Laboratory data

- Mo (1273 K): Young's modulus (measured) 275 GPa
- Cu (maximum over crystal directions, 298 K): Young's modulus (measured) 191 GPa
- Bi2Te2.7Se0.3 (polycrystal, nominal composition, Te-deficient, n-type): Young's modulus (measured) 44 GPa
- Ti (bulk comparison sample, indentation modulus): Young's modulus (measured) 115 GPa
- GeO2 (amorphous, 77 K): Young's modulus (measured) 45 GPa
- Cr2O3 (probably elevated): Young's modulus (measured) 276 GPa
- Al2O3 (ceramic, 99.7 HF grade): Young's modulus (measured) 350 GPa
- Si (boron-doped): Young's modulus (measured) 170 GPa
- SiC (whisker): Young's modulus (measured) 450 GPa
- Ag (polycrystal, >99% pure, annealed, 298 K): Young's modulus (measured) 76 GPa
- Cu6Sn5 (hexagonal, grain plane normal 88 deg from c-axis, along 88 deg from c): Young's modulus (measured) 115 GPa
- Pt (unannealed, 258 K): Young's modulus (measured) 159 GPa